Measured properties

formula & method & refractive index \\
\hline
PbMoO4 (at 435.84 nm, in the basal plane, 292.65 K) & experiment & 2.6049 \\
Pd (at 579 nm) & experiment & 1.62 \\